## LiAlH4 (monoclinic, 298 K)
Measured results
density: 0.917 g/cm³